According to lab measurements, SrCl2 has a heat of fusion of 4.06 kcal/mol. According to lab measurements, KCl has a heat of fusion of 6.35 kcal/mol. In the laboratory, KO2 shows a heat of fusion of 3 kcal/mol. According to lab measurements, Ag has a heat of fusion of 2.86 kcal/mol. In the laboratory, Sn (β) shows a heat of fusion of 1.71 kcal/mol. According to lab measurements, PbCl2 has a heat of fusion of 5.7 kcal/mol. According to lab measurements, Pt (Fm-3m, fcc) has a heat of fusion of 5.27 kcal/mol. According to lab measurements, NaBr has a heat of fusion of 6.1 kcal/mol.